{"formula": "Fe7Si8O22(OH)2 (grunerite, Fe2+ at M4 site, for Fe, 298 K)", "source": "experimental", "quadrupole splitting [mm/s]": 1.8}
{"formula": "Gd3Fe62B14 (subspectrum Fe4, site not assigned, magnetically split, for Fe, 300 K)", "source": "experimental", "quadrupole splitting [mm/s]": 0.02}
{"formula": "Ti0.85Fe0.15O2 (P42/mnm, polycrystal, rutile, Fe2+ doublet, for Fe, 92 K)", "source": "experimental", "quadrupole splitting [mm/s]": 2.6}
{"formula": "RbSnF3 (for Sn, 80 K)", "source": "experimental", "quadrupole splitting [mm/s]": 2}
{"formula": "FeS2 (Pa-3, pyrite, natural ore sample, first of two pyrite doublets, for Fe)", "source": "experimental", "quadrupole splitting [mm/s]": 0.64}
{"formula": "(Y0.70Ca0.30)Sr2Cu2.78Fe0.01(PO4)0.21O6.16 (Pmmm, polycrystal, species A, fourfold planar Cu(1) site, for Fe, 298 K)", "source": "experimental", "quadrupole splitting [mm/s]": 2}
{"formula": "FeF3(H2O)3 (for Fe, 298 K)", "source": "experimental", "quadrupole splitting [mm/s]": 0.48}
{"formula": "FeAl2O4 (Fd-3m, hercynite, sintered at 1323 K, for Fe, 77 K)", "source": "experimental", "quadrupole splitting [mm/s]": 2.8}
{"formula": "ErRh4B4 (57Co/57Fe impurity, higher concentration, sample A, for Fe, 4 K)", "source": "experimental", "quadrupole splitting [mm/s]": 0.52}
{"formula": "Fe0.958C0.042 (bct martensite, Fe third and fourth neighbours to C; zero within error, for Fe, 298 K)", "source": "experimental", "quadrupole splitting [mm/s]": 0.01}
{"formula": "Na4Sn(HPO3)3 (for Sn)", "source": "experimental", "quadrupole splitting [mm/s]": 1.5}
{"formula": "CaSn2F6 (powder, for Sn, 298 K)", "source": "experimental", "quadrupole splitting [mm/s]": 1.9}
{"formula": "YBa2Cu3O7 (Fe-doped, six-fold Cu(1) site, for Fe)", "source": "experimental", "quadrupole splitting [mm/s]": 1.5}